{"formula": "NiSO4(H2O)6 (tetragonal)", "source": "measured", "elastic constant C66 [GPa]": 17.8}
{"formula": "NiSO4(H2O)7 (orthorhombic, 298 K)", "source": "measured", "elastic constant C66 [GPa]": 9.9}
{"formula": "SiO2 (α-quartz, 773 K)", "source": "measured", "elastic constant C66 [GPa]": 46.7}
{"formula": "KAl3Si3O10(OH)2 (muscovite, 298 K)", "source": "measured", "elastic constant C66 [GPa]": 72}
{"formula": "KAlSi3O8 (natural K-feldspar, monoclinic constants)", "source": "measured", "elastic constant C66 [GPa]": 37.4}
{"formula": "GaPO4 (constant electric field, 298 K)", "source": "measured", "elastic constant C66 [GPa]": 22.38}
{"formula": "Mg2SiO4 (forsterite, adiabatic, 298 K)", "source": "measured", "elastic constant C66 [GPa]": 81}
{"formula": "Ti (73 K)", "source": "measured", "elastic constant C66 [GPa]": 43.9}